Laboratory data

By experiment, one obtains for CeCO3F (bastnaesite, natural mineral, Ce partly replaced by other rare earths) a density of 5.12 g/cm³.

Measurements on Sr4Sn2Se9 (orthorhombic, calculated from X-ray cell, 200 K) yield a density of 5.2 g/cm³.

By experiment, one obtains for Th0.015Nb0.06W0.94O3 (tetragonal, experimental density) a density of 7.11 g/cm³.

By experiment, one obtains for Al2O3 (α, single-crystal alumina abrasive grain) a density of 3.98 g/cm³.

Measurements on UO2 (fcc cubic) yield a density of 10.97 g/cm³.

By experiment, one obtains for ZrO2 (tetragonal) a density of 6.16 g/cm³.

Measurements on Mo2B5 yield a density of 7.45 g/cm³.

Measurements on Cs2GeCl6 (cubic) yield a density of 3.45 g/cm³.

Measurements on CaWO4 (scheelite, synthetic) yield a density of 6.1 g/cm³.

By experiment, one obtains for NiFe2O4 (Fd-3m, spinel, X-ray density, synthetic) a density of 5.368 g/cm³.

By experiment, one obtains for FeCO3 (R-3c, siderite, from specific gravity) a density of 3.96 g/cm³.

Measurements on AsI3 (R-3, D0_5, trigonal) yield a density of 4.702 g/cm³.

By experiment, one obtains for As (γ, yellow, 298 K) a density of 2 g/cm³.

By experiment, one obtains for Na2Ni(SO4)2(H2O)4 (nickelblödite) a density of 2.43 g/cm³.

By experiment, one obtains for NaAl3(SO4)2(OH)6 (R-3m, natroalunite) a density of 2.819 g/cm³.

By experiment, one obtains for Cd0.5Y3GeS7 (hexagonal, calculated from X-ray cell) a density of 4.294 g/cm³.

Measurements on SiO2 (powder, quartz, pycnometric (true) density, after 20 min milling without modifier) yield a density of 2.65 g/cm³.

Measurements on MnB (288 K) yield a density of 6.2 g/cm³.

By experiment, one obtains for Mn7SbAsO12 (Imma, manganostibite) a density of 4.949 g/cm³.

By experiment, one obtains for Zn3(PO4)2(H2O)4 (Pnma, hopeite) a density of 3.13 g/cm³.

By experiment, one obtains for La2C3 (I-43d, Pu2C3 type) a density of 6.07 g/cm³.

Measurements on InAs yield a density of 5.69 g/cm³.

By experiment, one obtains for MoSi2 (I4/mmm, tetragonal) a density of 6.12 g/cm³.

Measurements on LiI (cubic, 298 K) yield a density of 4.061 g/cm³.